- CeIn3 (Pm-3m, AuCu3 type, average of values, high-temperature Curie-Weiss fit): Curie-Weiss temperature (experimental) -54 K
- DyCu2Si2: Curie-Weiss temperature (experimental) -4 K
- ZnMn2O4: Curie-Weiss temperature (experimental) -570 K
- Pr2B5 (P21/c): Curie-Weiss temperature (experimental) 14 K
- Nd: Curie-Weiss temperature (experimental) 0 K
- Cs2NaErCl6 (fit 2.5-75 K): Curie-Weiss temperature (experimental) -1.63 K
- Gd (α, fit 418-623 K): Curie-Weiss temperature (experimental) 302 K
- DyCo2Si2 (I4/mmm): Curie-Weiss temperature (experimental) -27 K
- Na2NiFeF7: Curie-Weiss temperature (experimental) -50 K
- Gd (hcp): Curie-Weiss temperature (experimental) 317 K
- MnCr2S3Se (Fd-3m, spinel): Curie-Weiss temperature (experimental) 12 K
- MnCl2(H2O)4 (P21/c, monoclinic): Curie-Weiss temperature (experimental) -1.79 K
- URh2Sn (Pnma, Fe3C type): Curie-Weiss temperature (experimental) -200 K
- Cu4O(SeO3)3 (P21/c, powder, monoclinic, modified Curie-Weiss fit with constant term, 1 kOe): Curie-Weiss temperature (experimental) -81 K
- YbAlB4 (β, Curie-Weiss fit above 150 K, 0.1 T, along c): Curie-Weiss temperature (experimental) -108 K
- Ce2Mg3(NO3)12(H2O)24 (low-temperature fit below about 2 K; depends on sample form): Curie-Weiss temperature (experimental) -0.0003 K
- YbPtSb (F-43m, half-Heusler MgAgAs type, Curie-Weiss fit above 20 K): Curie-Weiss temperature (experimental) -5.7 K
- Tm (along [10-10]): Curie-Weiss temperature (experimental) -17 K
- GdRu2Ge2: Curie-Weiss temperature (experimental) 39 K
- DyCrO4 (I41/a, powder, scheelite, fit 40-300 K): Curie-Weiss temperature (experimental) -5.6 K
- Nd (α, in the basal plane): Curie-Weiss temperature (experimental) 5 K
- Zn1.5MnSn0.5O4 (I41/amd, hausmannite type, tetragonal): Curie-Weiss temperature (experimental) -235 K
- Rb2CrCl4: Curie-Weiss temperature (experimental) 92 K
- Mn3O4: Curie-Weiss temperature (experimental) -530 K